Experimental results

Cu0.581Ni0.419 (constantan, nominal 60Cu-40Ni by weight, 293 K) | lab-measured | thermal conductivity 23 W/(m K)